Laboratory data

formula	formation enthalpy (measured) [kcal/mol]
ThOCl2	-295.4
HgS (cinnabar, red form)	-13.9